Reported measurements

## MgCr2O4 (Fd-3m, spinel)
Lab-measured results
melting point: 2250 °C

## LiBH4
Lab-measured results
melting point: 280 °C

## Ir
Lab-measured results
melting point: 2460 °C

## U0.8Pu0.2O1.97
Lab-measured results
melting point: 2770 °C

## NaVO3
Lab-measured results
melting point: 621 °C

## Mo3B2 (incongruent)
Lab-measured results
melting point: 2240 °C

## UB2
Lab-measured results
melting point: 2360 °C

## Al
Lab-measured results
melting point: 657 °C